Values from experiment

[lab-measured] SnS (4.5e+17 carriers per cm³, Br-doped n-type, in-plane of layers, 298 K): electron mobility = 1268 cm²/(V s)
[lab-measured] SiC (P63mc, 4H, doping 1e14 to 1e15 cm-3, 300 K): electron mobility = 1000 cm²/(V s)
[lab-measured] Si (diamond structure, 293 K): electron mobility = 1400 cm²/(V s)
[lab-measured] In0.507Ga0.493P (film, epitaxial on GaAs, slightly mismatched, Hall, 300 K): electron mobility = 3730 cm²/(V s)